- Zn5(OH)8Br2: unit cell (measured) a = 6.33 Å, c = 22.4 Å
- Ni0.719P0.209Sn0.072 (Fm-3m, T2, C6Cr23 type, annealed at 850 C, composition by EPMA): unit cell (measured) a = 11.117 Å
- TiO2 (I41/amd, anatase): unit cell (measured) a = 3.789 Å, c = 9.537 Å
- TiH2 (γ, face-centred cubic): unit cell (measured) a = 4.46 Å
- Na2H2Si4O10(H2O)4 (makatite, synthetic): unit cell (measured) a = 7.388 Å, b = 18.094 Å, c = 9.523 Å
- BaCr2(P2O7)2 (powder): unit cell (measured) a = 6.141 Å, b = 6.19 Å, c = 7.803 Å
- CsCrO3F (I41/a, H0_4 type): unit cell (measured) a = 5.73 Å, c = 14.53 Å
- GdBa2Cu3O7 (orthorhombic 123 structure, oxygen content 7-δ): unit cell (measured) a = 3.854 Å, b = 3.896 Å, c = 11.701 Å